formula, source, density [kg/m³]
"In2O3 (Ia-3, cubic)", lab-measured, 7040